In the laboratory, LiI (cubic) shows a density of 4.08 g/cm³. According to lab measurements, KNO2 (specific gravity) has a density of 1.9 g/cm³. In the laboratory, PoCl2 (P222) shows a density of 6.5 g/cm³. In the laboratory, MnCr2O4 (Fd-3m, spinel) shows a density of 4.9 g/cm³.